Cu50Ti50 (amorphous, 293 K) | measured | Young's modulus 96.7 GPa
Ag (polycrystal, cold-drawn) | measured | Young's modulus 77 GPa
Ti | measured | Young's modulus 117 GPa
Cr (Im-3m, bcc, approximate, commercially pure metal, 294 K) | measured | Young's modulus 290 GPa
BaTiO3 (ceramic, cubic, above Tc) | measured | Young's modulus 120 GPa
PbS (polycrystal, cubic, 293 K) | measured | Young's modulus 84 GPa
W (293 K) | measured | Young's modulus 407 GPa
Ru0.46Zr0.54 (Pm-3m, film, B2 (CsCl type), as-deposited by cosputtering at 400 C, RuZr phase dominant, 2.4 nm composition modulation, nanoindentation, 298 K) | measured | Young's modulus 177 GPa
Ag (99.99% pure, 300 K) | measured | Young's modulus 76 GPa
SiC (ceramic, commercial armor ceramic, density 3.13 g/cm3) | measured | Young's modulus 410 GPa
Al (typical commercial-purity value) | measured | Young's modulus 69 GPa
Al2O3 (ceramic, dense alumina, approximate) | measured | Young's modulus 380 GPa
Al3Ti (I4/mmm, DO_22, 298 K) | measured | Young's modulus 216 GPa
Cu0.903Zn0.097 (10 wt% Zn) | measured | Young's modulus 125 GPa
K2Ti6O13 (whisker, along its axis) | measured | Young's modulus 274.4 GPa
ThO2 (ceramic, 0.5% CaO added, density 9630 kg/m3, 1473 K) | measured | Young's modulus 192.2 GPa